Laboratory data

Sn (Vickers indenter) | measured | nanoindentation hardness 9.76 kgf/mm²